Laboratory data

compound	core-level binding energy (lab-measured) [eV]
KBr (3s, for Br)	257